Measured properties

In the laboratory, BeO (axis average (2a+c)/3, 301 to 1145 K) shows a linear thermal expansion coefficient of 8.87 10⁻⁶/K.

In the laboratory, Ag (linear term at 0 C of quadratic fit to measured length, 273 K) shows a linear thermal expansion coefficient of 18.27 10⁻⁶/K.

In the laboratory, Al(OH)3 (gibbsite, direction midway between +a* and +c, along 45 deg from c in (010)) shows a linear thermal expansion coefficient of -6.39 10⁻⁶/K.

According to lab measurements, Co (P63/mmc, polycrystal, hcp, provisional value, 200 K) has a linear thermal expansion coefficient of 11.5 10⁻⁶/K.